compound	isomer shift (experimental) [mm/s]
FeCr2S4 (Fd-3m, spinel, relative to stainless steel; source at 25 °C, for Fe, 193 K)	0.8
Fe2O3 (R-3c, powder, hematite, relative to alpha-Fe, natural ore component, for Fe, 298 K)	0.38
Na4XeO6 (129Xe, against NaI source at 4.2 K, for Xe, 4.2 K)	-0.3
SbCl3 (relative to SnO2 (or CaSnO3) source, source also at 80 K, for Sb, 80 K)	-13.8